Take the band gap of Bi2Mo2O9 to be 3.1 eV.

CoBi is a metal, with no band gap.

Bi3Fe has a band gap of 0 eV. It is a metal.

How wide is the band gap in BiPO4 (P21/c)? It's 3.85 eV.